Measured properties

| compound | heat capacity [J/(mol K)], experimental |
|---|---|
| CeS (cubic) | 50.4 |
| HgS (F-43m, sphalerite, 300 K) | 48.8 |
| SiC (beta, CVD material, 298 K) | 28 |
| Te (mean over range, 273 to 373 K) | 25.5 |
| Bi2Te3 (298 K) | 124.7 |
| Mg (mean value from 0 C) | 25.4 |
| SiC (ceramic, pressureless sintered, SiC > 98%) | 32 |
| UB2 (298 K) | 55.77 |